[measured] Si (for In, 1378 to 1633 K): diffusion prefactor D0 = 16 cm²/s
[measured] Tl2Se (polycrystal, in vacuum, for Se, 423 to 573 K): diffusion prefactor D0 = 2.2e-05 cm²/s
[measured] V (Im-3m, bcc, low-temperature term of two-exponential fit, for V): diffusion prefactor D0 = 0.014 cm²/s
[measured] La2CuO4 (orthorhombic, for O, along c, 873 to 1173 K): diffusion prefactor D0 = 4.8e-05 cm²/s
[measured] Li (polycrystal, second term of two-exponential fit, for Li, 227 to 451 K): diffusion prefactor D0 = 98 cm²/s
[measured] Zn0.997Cu0.003 (for Zn, in the basal plane): diffusion prefactor D0 = 3.4 cm²/s
[measured] Ag0.725Cd0.275 (tracer diffusion in homogeneous alloy; percentages taken as atomic, for Cd, 799 to 1068 K): diffusion prefactor D0 = 0.25 cm²/s
[measured] NiO (bulk (lattice) diffusion, for O): diffusion prefactor D0 = 50 cm²/s
[measured] Fe (for Ni, 973 to 1173 K): diffusion prefactor D0 = 9.9 cm²/s
[measured] Fe (bcc, for H): diffusion prefactor D0 = 0.00075 cm²/s
[measured] Si (for Sb): diffusion prefactor D0 = 13 cm²/s
[measured] Ti (Im-3m, β, below about 1200 C, for Cr): diffusion prefactor D0 = 0.0074 cm²/s